Reported measurements

## CdS (hexagonal 6mm, constant stress, along c, 298 K)
Lab-measured results
static permittivity: 10.38

## Ta2O5 (film, sputtered, 230 nm thick, annealed at 150 C)
Lab-measured results
static permittivity: 22.6

## SrSO4 (celestine, at 75 cm wavelength, along b)
Lab-measured results
static permittivity: 18.5

## (K0.5Na0.5NbO3)0.95(BaTiO3)0.05 (ceramic)
Lab-measured results
static permittivity: 1058